Reported measurements

According to lab measurements, Zr (α, along c, 293 K) has a linear thermal expansion coefficient of 6.4 10⁻⁶/K. According to lab measurements, Be (mean over range, 298 to 873 K) has a linear thermal expansion coefficient of 16 10⁻⁶/K. In the laboratory, TiB2 (film, CVD coating, 298 K) shows a linear thermal expansion coefficient of 6.6 10⁻⁶/K. According to lab measurements, ZnS (CVD, 273 K) has a linear thermal expansion coefficient of 6.6 10⁻⁶/K.